When UN (1000 K) is measured, the thermal conductivity is 23.3 W/(m K).
When Cu (electrolytic copper, 99.9% purity) is measured, the thermal conductivity is 388 W/(m K).
Researchers measured Y3Al5O12 (Ia-3d, ceramic, garnet, Nd-doped, about 1 at.%, 473 K) and found that its thermal conductivity is 6.8 W/(m K).
When Cu (near room temperature) is measured, the thermal conductivity is 401 W/(m K).
When CaCO3 (R-3c, calcite, in the basal plane, 300 K) is measured, the thermal conductivity is 4.5 W/(m K).
When NbAl3 is measured, the thermal conductivity is 29.3 W/(m K).
Researchers measured Cu0.893Ni0.107 (composition converted from wt%, 373 K) and found that its thermal conductivity is 75.3 W/(m K).
Researchers measured B (rhombohedral, 298 K) and found that its thermal conductivity is 27 W/(m K).
When Mg (473 K) is measured, the thermal conductivity is 162.82 W/(m K).
When Al (commercial purity) is measured, the thermal conductivity is 227 W/(m K).
Researchers measured Y3Al5O12 (Ia-3d, garnet, 1273 K) and found that its thermal conductivity is 3 W/(m K).
Researchers measured Fe (573 K) and found that its thermal conductivity is 56 W/(m K).